Values from experiment

[experimental] H3PO4 (78 K): density = 2.064 g/cm³
[experimental] IrO2: density = 11.655 g/cm³
[experimental] Fe (whisker): density = 7.89 g/cm³
[experimental] SiC (technical grade, about 99% SiC): density = 3.2 g/cm³